Measured properties

- Pb (5s1/2, for Pb): core-level binding energy (measured) 148 eV
- Ni81Fe19 (film, Ni 2p3/2, at interface with AlN, for Ni): core-level binding energy (measured) 853 eV
- Na2SeO4 (Se 3d5/2, for Se): core-level binding energy (measured) 59.4 eV
- SnO2 (film, 3d5/2, for Sn): core-level binding energy (measured) 487.7 eV
- MgO (Mg 2p, for Mg): core-level binding energy (measured) 48 eV
- Pb (4s1/2, for Pb): core-level binding energy (measured) 894 eV
- Cu (2p3/2, monochromated Al Kα source, for Cu): core-level binding energy (measured) 932.62 eV
- SnO (Sn 4d, referenced to Au 4f5/2 at 87.0 eV, for Sn): core-level binding energy (measured) 25.9 eV